Reported measurements

MgO (indicative value) | experimental | melting point 2850 °C
P4O10 (stable form, triple point) | experimental | melting point 566 °C
LiSr3Br7 (incongruent) | experimental | melting point 497 °C
SbCl5 | experimental | melting point 2 °C
Li2SO4 | experimental | melting point 859 °C
RbI3 | experimental | melting point 190 °C
P2O3 (monoclinic) | experimental | melting point 24 °C
LaCu3 (incongruent) | experimental | melting point 793 °C
NbF5 | experimental | melting point 80 °C
Al2TiO5 | experimental | melting point 1860 °C
NaClO(H2O)5 | experimental | melting point 24 °C
AuMg2 | experimental | melting point 788 °C
Dy2O3 (Ia-3, cubic, Mn2O3 type) | experimental | melting point 2410 °C
Cr5Si3 (tetragonal, approximate) | experimental | melting point 1600 °C
Ag2HgSnSe4 (orthorhombic) | experimental | melting point 557 °C
CuSe2 (incongruent, to CuSe and selenium melt) | experimental | melting point 343 °C
Na3PO4 | experimental | melting point 1540 °C
ThO2 | experimental | melting point 3390 °C
Al6Si2O13 (mullite, incongruent, approximate) | experimental | melting point 1830 °C
B2Cl4 (Pbca) | experimental | melting point -93 °C
ReF7 (triple point) | experimental | melting point 48 °C
K2MgSi5O12 (α, isometric) | experimental | melting point 1090 °C
Ca2Al2SiO7 | experimental | melting point 1600 °C
YVO4 (Nd-doped laser crystal) | experimental | melting point 1820 °C
H3PO3 | experimental | melting point 70 °C
Ta2O5 | experimental | melting point 1900 °C
Ni3Ta | experimental | melting point 1540 °C
Cs3MnCl5 | experimental | melting point 511 °C
AgAlBr4 | experimental | melting point 215 °C
TcO3F | experimental | melting point 18 °C
BBr3 | experimental | melting point -49 °C
PbAs2S4 (sartorite, incongruent) | experimental | melting point 305 °C